When BaSeS2O6(H2O)2 (orthorhombic) is measured, the density is 3.05 g/cm³.

When KBr (cubic) is measured, the density is 2.765 g/cm³.

Researchers measured Cu3AsS4 (enargite, specific gravity of natural mineral) and found that its density is 4.4 g/cm³.

Researchers measured Cu3AsS4 (Pmn21, enargite) and found that its density is 4.5 g/cm³.

Researchers measured Li (293 K) and found that its density is 0.5243 g/cm³.

When CaCO3 (298 K) is measured, the density is 2.711 g/cm³.

Researchers measured CaYb2Se4 (rhombohedral) and found that its density is 6.04 g/cm³.

When MgSO4(H2O)5 (P-1, pentahydrite, X-ray density) is measured, the density is 1.93 g/cm³.

Researchers measured Fe0.96Ge0.04 (α solid solution, heat treated at 1000 C) and found that its density is 7.89 g/cm³.

When FeAl(PO4)(OH)2(H2O) (childrenite, specific gravity of natural mineral) is measured, the density is 3.2 g/cm³.

When Se (metallic selenium, 293 K) is measured, the density is 4.79 g/cm³.

Researchers measured Cu7.07Ni4Sn12S32 (cubic, calculated from X-ray cell) and found that its density is 4.764 g/cm³.